{"formula": "CrUO4 (Pbcn, shortest U-O bonds, for U-O)", "source": "experimental", "bond length [Å]": 2.06}
{"formula": "PtSb (NiAs type, for Pt-Sb)", "source": "experimental", "bond length [Å]": 2.75}
{"formula": "MnCl2(H2O)4 (P21/c, α, mean of four Mn-O distances, for Mn-O, 298 K)", "source": "experimental", "bond length [Å]": 2.206}
{"formula": "Ba2Zn(P3O9)2(H2O)10 (C2/c, mean over 9-coordinate Ba site, for Ba-O)", "source": "experimental", "bond length [Å]": 2.85}
{"formula": "Tl2Ba2Ca2Cu3O10 (I4/mmm, tetragonal Tl-2223, for Ca-O, 298 K)", "source": "experimental", "bond length [Å]": 2.427}
{"formula": "PuS (Fm-3m, NaCl type, for Pu-S)", "source": "experimental", "bond length [Å]": 2.768}
{"formula": "U2PTe2O (Cm, within P2 dumbbell, for P-P, 120 K)", "source": "experimental", "bond length [Å]": 2.42}
{"formula": "K2Mo8O16 (Mo(1)-O(1), distorted clusters, for Mo-O)", "source": "experimental", "bond length [Å]": 2.086}
{"formula": "B4C (icosahedron to three-atom chain, for B-C)", "source": "experimental", "bond length [Å]": 1.604}
{"formula": "NdFe12B6 (R-3m, SrNi12B6 type, shortest Fe-Fe distance, 18h-18h, for Fe-Fe)", "source": "experimental", "bond length [Å]": 2.38}
{"formula": "SiO2 (amorphous, vitreous silica, for Si-O)", "source": "experimental", "bond length [Å]": 1.6}
{"formula": "NaAlSi3O8 (P-1, low albite, mean over T2(m) tetrahedron, for Si-O)", "source": "experimental", "bond length [Å]": 1.616}